{"formula": "Ho (Curie-Weiss fit above 140 K, for Ho)", "source": "measured", "effective paramagnetic moment [μB]": 11.2}
{"formula": "K3Mn(CN)6 (low-spin, for Mn, 300 K)", "source": "measured", "effective paramagnetic moment [μB]": 3.5}
{"formula": "Fe0.15Co0.85As3 (Im-3, skutterudite, for Fe)", "source": "measured", "effective paramagnetic moment [μB]": 1.88}
{"formula": "Ru(NH3)6Cl3 (for Ru, 90 K)", "source": "measured", "effective paramagnetic moment [μB]": 1.77}
{"formula": "PuF3 (LaF3 type, for Pu)", "source": "measured", "effective paramagnetic moment [μB]": 1}
{"formula": "Er2(SO4)3 (for Er, 293 to 700 K)", "source": "measured", "effective paramagnetic moment [μB]": 9.53}
{"formula": "Fe(NH4)(SO4)2(H2O)12 (from Curie constant, for Fe)", "source": "measured", "effective paramagnetic moment [μB]": 5.86}
{"formula": "Y3CoNi12B2 (average per 3d atom (Co and Ni))", "source": "measured", "effective paramagnetic moment [μB]": 1.67}